Q: What unit cell has been measured for Al (298 K)?
A: a = 4.049 Å.

Q: What unit cell has been measured for Au (fcc)?
A: a = 4.078 Å.

Q: What unit cell has been measured for WCl5?
A: a = 17.3 Å, b = 17.6 Å, c = 6.07 Å.

Q: What unit cell has been measured for Mg (close-packed hexagonal)?
A: a = 3.203 Å, c = 5.199 Å.